Laboratory data

Q: What thermal conductivity has been measured for Al6Si2O13 (ceramic, mullite, bulk density 3.08 g/cm3)?
A: 5.9 W/(m K).